formula & method & magnetic order \\
\hline
NiWO4 (P2/c) & experiment & antiferromagnetic \\
Zr40Cu54Gd6 (amorphous) & experiment & ferromagnetic \\